Experimental results

Experiment gives La2O3 (body-centred cubic) a unit cell of a = 11.3 Å.
Experiments find that PbAs2S4 (P-31c, trigonal, hydrothermally synthesised) has a unit cell of a = 6.9 Å, c = 7.19 Å.
Experiment gives CoCr2O4 a unit cell of a = 8.319 Å.
Experiments find that Cu2.85Mg1.15(OH)6Cl2 (P-3m1, haydeeite, 100 K) has a unit cell of a = 6.261 Å, c = 5.722 Å.